formula	Néel temperature (measured) [K]
NiO	523.7